ZnP2 (red tetragonal, tP24, for P-P) was studied experimentally, and its bond length equals 2.16 Å.
As measured, Ca2Al3O6(OH)(H2O) (Cmce, shortest Al-O distance, for Al-O) is found to have a bond length of 1.728 Å.